Laboratory data

MnSe2 (Pa-3, pyrite, Curie-Weiss fit 200-475 K, for Mn) by measurement -> effective paramagnetic moment 5.9 μB
UN (Fm-3m, NaCl type, for U) by measurement -> effective paramagnetic moment 3.1 μB
PrBa2Cu3O6.9 (ceramic, orthorhombic, modified Curie-Weiss fit above 40 K, for Pr) by measurement -> effective paramagnetic moment 3.1 μB
K2NaTiF6 (for Ti, 298 K) by measurement -> effective paramagnetic moment 1.8 μB
Pb0.98Mn0.02Te (Fm-3m, NaCl type, Curie-Weiss fit 300 to 650 K, for Mn) by measurement -> effective paramagnetic moment 5.1 μB
Cs2NaNpCl6 (for Np, 300 K) by measurement -> effective paramagnetic moment 1.9 μB
Cs2OsCl6 (for Os, 300 K) by measurement -> effective paramagnetic moment 1.7 μB
NiF2 (for Ni) by measurement -> effective paramagnetic moment 3.5 μB
O2SbF6 (per O2+ ion, for O) by measurement -> effective paramagnetic moment 1.7 μB
KFe4(AsO4)3(OH)4(H2O)7 (pharmacosiderite, single-temperature value near room temperature, lowered by antiferromagnetic coupling, for Fe) by measurement -> effective paramagnetic moment 4.7 μB
BaCo2P2 (I4/mmm, ThCr2Si2 type, Curie-Weiss fit 200-300 K, for Co, along c) by measurement -> effective paramagnetic moment 1.8 μB
Tb0.8Gd0.2Al2 (average over both rare earths) by measurement -> effective paramagnetic moment 9.4 μB
Ni(NH3)6Br2 (for Ni) by measurement -> effective paramagnetic moment 3.2 μB
Li0.973Ni1.027O2 (nominal LiNiO2, average over Ni3+ and Ni2+, for Ni, 50 to 298 K) by measurement -> effective paramagnetic moment 1.8 μB
Bi1.2Mn0.8Ti1.6O7 (Fd-3m, pyrochlore, oxygen-deficient (O7-δ), moment at the stated temperature, for Mn, 90 K) by measurement -> effective paramagnetic moment 3.7 μB
VBr3 (FeCl3 type, for V) by measurement -> effective paramagnetic moment 2.7 μB
CrF3 (for Cr) by measurement -> effective paramagnetic moment 3.9 μB
RbNiCl3 (Curie-Weiss, for Ni) by measurement -> effective paramagnetic moment 3.5 μB
K8Nb6O3(SO4)12(H2O)21 (per paramagnetic Nb, two of six Nb atoms, for Nb) by measurement -> effective paramagnetic moment 1.4 μB
GdPdIn (Fe2P type, for Gd) by measurement -> effective paramagnetic moment 7.7 μB
LiFePO4 (powder, SSR sample before water immersion, under 1% Li vacancies, for Fe) by measurement -> effective paramagnetic moment 5.4 μB
NpS (NaCl type, for Np) by measurement -> effective paramagnetic moment 2.2 μB
V2(SO4)3(H2O)3 (for V, 300 K) by measurement -> effective paramagnetic moment 2.6 μB
NdAg2In (Fm-3m, L2_1 (Heusler), for Nd) by measurement -> effective paramagnetic moment 3.7 μB